By experiment, one obtains for Au (bonding wire) a thermal conductivity of 294 W/(m K).
Measurements on Ni3Al (polycrystal, annealed, residual resistivity 2.44 uohm cm, 300 K) yield a thermal conductivity of 29.08 W/(m K).
Measurements on AlN (hexagonal, 300 K) yield a thermal conductivity of 320 W/(m K).
Measurements on Tl5Te3 (total, 320 K) yield a thermal conductivity of 2.3 W/(m K).